Measured properties

Ca0.7La0.3Ti0.7Al0.3O3 (Pnma, ceramic, orthorhombic perovskite, at microwave frequency) by measurement -> static permittivity 46
H2O (ice, at 1000 Hz) by measurement -> static permittivity 86